{"formula": "Sm", "source": "experimental", "melting point [K]": 1340}